Laboratory data

[measured] KBr (fit to heat capacity over a wide temperature range, pre-1926 data, calorimetric): Debye temperature = 177 K
[measured] AgGaSe2: Debye temperature = 156 K
[measured] LiF: Debye temperature = 735 K
[measured] MnO (from T^3 term, 1-10 K, calorimetric): Debye temperature = 515 K
[measured] Ca (measured at about half the Debye temperature): Debye temperature = 230 K
[measured] Cu (low temperature, calorimetric): Debye temperature = 343 K
[measured] Pd: Debye temperature = 267 K
[measured] Nb (limit at 0 K, elastic): Debye temperature = 276.2 K
[measured] Cs (Im-3m, bcc, low-temperature value): Debye temperature = 40 K
[measured] CuCl: Debye temperature = 207 K
[measured] Mg (Bloch-Grüneisen fit, high-temperature value (theta/3 to theta), resistivity): Debye temperature = 340 K
[measured] NbN0.91 (Fm-3m, B1, computed per mole of metal atoms, not per mole of all atoms, calorimetric): Debye temperature = 307 K
[measured] Hf (low temperature limit): Debye temperature = 252 K
[measured] Hf0.5Zr0.5V2 (calorimetric): Debye temperature = 197 K
[measured] In: Debye temperature = 112 K
[measured] U (calorimetric): Debye temperature = 222 K
[measured] Sn (white): Debye temperature = 195 K
[measured] Ba8Ag6Ge40 (type-I clathrate, diffraction): Debye temperature = 231 K
[measured] Al (computed from measured sound speeds, elastic): Debye temperature = 395 K
[measured] Ar (solid, Debye-Waller temperature, diffraction, 10 K): Debye temperature = 83 K
[measured] Er0.86Gd0.14Al2 (Fd-3m, polycrystal, MgCu2 type, Debye plus linear term fitted above Curie point, calorimetric): Debye temperature = 330 K
[measured] La0.1Co4Sb12 (skutterudite, nominal composition, measured void occupancy 4.9%, diffraction): Debye temperature = 268 K
[measured] CaO (elastic, 1200 K): Debye temperature = 619 K
[measured] Pd (extrapolated to 0 K, 99.999% pure, calorimetric): Debye temperature = 267 K
[measured] C (graphite, highly oriented pyrolytic graphite): Debye temperature = 427 K
[measured] Mg2Si0.3Sn0.7 (polycrystal, Sb-doped; from T3 term counting one oscillator per formula unit, calorimetric): Debye temperature = 232 K
[measured] Al (fitted to heat capacity curve, calorimetric): Debye temperature = 398 K
[measured] Dy2O3 (Ia-3, polycrystal, Mn2O3 type, elastic, 298 K): Debye temperature = 377.9 K
[measured] Ir (for T near half the Debye temperature, calorimetric): Debye temperature = 290 K
[measured] Hg (solid, from heat capacity at T near half the Debye temperature, calorimetric): Debye temperature = 90 K
[measured] Hg (solid, from measurements near half the Debye temperature): Debye temperature = 100 K
[measured] Hg (solid, low-temperature limit): Debye temperature = 75 K